ZrW2O8 (Eg = 4.0 eV) is a wide-gap material.

The accepted value for the band gap of ZrO2 is 5.8 eV.